Laboratory data

- (UO3)6(SO3)(H2O)10 (at 589 nm, β-uranopilite, middle principal value): refractive index (lab-measured) 1.76
- (CaO)3(Al2O3)(CaSO4)3(H2O)31 (at 589 nm, along c): refractive index (lab-measured) 1.458
- Al2O3 (at 1060 nm, sapphire): refractive index (lab-measured) 1.77
- GaP (at 206.6 nm): refractive index (lab-measured) 1.309
- Pt (at 459.2 nm): refractive index (lab-measured) 1.87
- LiF (film, at 550 nm, evaporated film): refractive index (lab-measured) 1.3
- BaMg(CO3)2 (R32, at 589 nm, norsethite, natural, in the basal plane): refractive index (lab-measured) 1.687
- YAlO3 (at 1078.5 nm, orthorhombic perovskite, along c): refractive index (lab-measured) 1.908
- LiNbO3 (film, at 632.8 nm, film on sapphire grown at 710 C, RBS thickness, in the basal plane): refractive index (lab-measured) 2.32
- NH4HF2 (at 589 nm, solid, least principal value, 298 K): refractive index (lab-measured) 1.385
- Ca5MgB24O42(H2O)30 (at 589 nm, wardsmithite, along c): refractive index (lab-measured) 1.476
- ZnS (at 10000 nm, cubic, 300 K): refractive index (lab-measured) 2.2014